{"formula": "Rb2Ni(SO4)2(H2O)6 (at 431 nm, least principal value)", "source": "lab-measured", "refractive index": 1.5}
{"formula": "YAlO3 (Pnma, at 589 nm, doped with about 1 at.% Nd, middle principal value, 300 K)", "source": "lab-measured", "refractive index": 1.9}